According to lab measurements, Cu (polycrystal, rolled, 298 K) has a Young's modulus of 108 GPa.
According to lab measurements, Si3N4 (ceramic, β, hot-pressed) has a Young's modulus of 320 GPa.
In the laboratory, W (polycrystal, 298 K) shows a Young's modulus of 407.17 GPa.
According to lab measurements, GaAs (derived from single-crystal elastic constants, along [011]) has a Young's modulus of 121.3 GPa.
In the laboratory, MgAl2O4 (ceramic, spinel, sintered, about 5% porosity) shows a Young's modulus of 238 GPa.
According to lab measurements, AlB12 has a Young's modulus of 430 GPa.
In the laboratory, Cu (polycrystal, phosphorus-deoxidized copper, 0.04% P, 298 K) shows a Young's modulus of 117 GPa.
According to lab measurements, Ni (approximate, at constant magnetic field) has a Young's modulus of 200 GPa.
In the laboratory, Fe (Im-3m, bcc, average modulus) shows a Young's modulus of 200 GPa.
According to lab measurements, ZrO2 (ceramic, structural ceramic) has a Young's modulus of 205 GPa.
In the laboratory, SiC (ceramic, α, slip cast sintered, secant modulus, not corrected for porosity, 1523 K) shows a Young's modulus of 436 GPa.
In the laboratory, Sn (polycrystal, self-annealed, in tension) shows a Young's modulus of 44.3 GPa.
In the laboratory, Fe0.512Ni0.488 (polycrystal, fcc, annealed) shows a Young's modulus of 170 GPa.
In the laboratory, Zr55Mo30Si15 (amorphous) shows a Young's modulus of 125 GPa.
In the laboratory, BaSO4 (barite, along 45 deg between a and c) shows a Young's modulus of 68.8 GPa.
According to lab measurements, TiB2 (P6/mmm, hexagonal, orientation average from single-crystal elastic constants) has a Young's modulus of 549 GPa.